compound & method & electron mobility [cm²/(V s)] \\
\hline
InP (Fe-doped semi-insulating, n-type, as grown) & experiment & 2720 \\
Hg0.91Mn0.09Te (1.4e+16 carriers per cm³, optical mobility from free-carrier fit, 192 K) & experiment & 118000 \\
CdSnAs2 (I-42d, polycrystal, 2.7e+18 carriers per cm³, chalcopyrite, Hall, 300 K) & experiment & 5600 \\
GaN (P63mc, film, 4e+16 carriers per cm³, wurtzite, n-type, on sapphire with GaN buffer layer, Hall, 298 K) & experiment & 600 \\
In2O3 (film, Sn-doped, pulsed laser deposited) & experiment & 42 \\
GaAs (impurity concentration 1e18 cm-3, 300 K) & experiment & 3000 \\
C (Fd-3m, diamond, approximate value, 298 K) & experiment & 1800 \\
CdS (film, n-type polycrystalline film, chemical bath deposited at 80 C, Hall) & experiment & 65.13 \\
GaN (film, 2e+16 carriers per cm³, HVPE layer on undoped GaN buffer, two-layer corrected, compensated, Hall, 300 K) & experiment & 630 \\
Ge (lattice scattering range, 298 K) & experiment & 3600 \\
SiC (4H, bulk, approximate) & experiment & 850 \\
SnSe (polycrystal, 7.8e+18 carriers per cm³, n-type, 3% Sb-doped, sintered nanostructured, 300 K) & experiment & 0.65 \\
SiC (4H) & experiment & 750 \\
ZnO (film, 1.4e+20 carriers per cm³, Al-doped, aerosol-assisted CVD from methanol) & experiment & 9 \\
Al0.48In0.52As (film, undoped n-type, lattice-matched to InP, 298 K) & experiment & 1200 \\
Si (amorphous, film, hydrogenated a-Si:H, phosphorus-doped, Hall) & experiment & 0.06 \\